Reported measurements

[lab-measured] K2Ru(NO)Cl5 (least principal value): refractive index = 1.7
[lab-measured] CaF2 (at 589 nm, cubic, 298 K): refractive index = 1.4
[lab-measured] W (at 670.2 nm, 298 K): refractive index = 3.8
[lab-measured] Al2SiO4F2 (at 589 nm, topaz, white variety, least principal value): refractive index = 1.6